Values from experiment

composition, source, optical gap [eV]
"As2S3 (amorphous, extrapolated from (alpha*E)^1/2 plot, optical absorption, 298 K)", experimental, 2.32